composition, source, activation energy of diffusion [eV]
"CoO (chemical diffusion coefficient, varies with oxygen pressure, for Co, 1273 to 1673 K)", lab-measured, 1.3013
"Fe (Fm-3m, fcc, for Nb)", lab-measured, 2.74